Values from experiment

Pb (zero field) by measurement -> superconducting temperature 7.2 K
Be0.9Ge0.1 (film, 100 Å thick, quench-condensed at 10 K, disordered, nominal composition) by measurement -> superconducting temperature 8.8 K
Tl2Ba2Ca2Cu3O10 (Tl-2223, nominal composition, samples often Tl-deficient) by measurement -> superconducting temperature 125 K
Tl2Ba2CaCu2O8 (polycrystal, 2212, oxygen deficient) by measurement -> superconducting temperature 101 K
Na0.28Pb0.72 by measurement -> superconducting temperature 7.2 K
La3Ni2(BN)2N by measurement -> superconducting temperature 14 K
TlBa2CuO5 (Tl-1201, approximate, typical value) by measurement -> superconducting temperature 10 K
Al by measurement -> superconducting temperature 1.1 K